Reported measurements

composition & method & surface energy [J/m²] \\
\hline
MgO ((001) face, periclase, in liquid N2, recalculated from original data, 77 K) & experiment & 1.5 \\
MgO ((100) face, 298 K) & experiment & 1.7 \\